CeRu4As12's forbidden gap is approximately 0.1 eV. What is the forbidden gap of As3Pd5? It has none, as it is a metal.